Task: give the experimental result for Ba8Sn4S15 (orthorhombic, calculated from X-ray cell).
Answer: density 4.403 g/cm³

Q: What density has been measured for PbB4O7 (Pmn21)?
A: 5.85 g/cm³.

Task: give the experimental result for AsS (P21/c, pararealgar, measured specific gravity).
Answer: density 3.52 g/cm³

Task: give the experimental result for Ba2Ni2Fe12O22 (Y-type hexagonal ferrite).
Answer: density 5.4 g/cm³

Task: give the experimental result for ZrSi (orthorhombic).
Answer: density 5.66 g/cm³

Q: What density has been measured for CuFeS2 (chalcopyrite, given as specific gravity)?
A: 4.2 g/cm³.

Q: What density has been measured for HfN (fcc, theoretical (X-ray) density)?
A: 13.84 g/cm³.

Task: give the experimental result for Cu5DyS4 (hexagonal Cu5RTe4 type).
Answer: density 5.45 g/cm³

Task: give the experimental result for FeCO3 (siderite).
Answer: density 3.95 g/cm³

Task: give the experimental result for CuTe (vulcanite, calculated from unit cell).
Answer: density 7.1 g/cm³

Task: give the experimental result for PbCu(SO4)(OH)2 (P21/m, linarite).
Answer: density 5.35 g/cm³

Task: give the experimental result for SrZrO3 (cubic, theoretical (X-ray) density).
Answer: density 5.48 g/cm³